The valence and conduction bands of Cs3Sb2Br9 are separated by approximately 2.36 eV.

What is the band gap of Ga0.2In0.8Sb? It is 0.23 eV.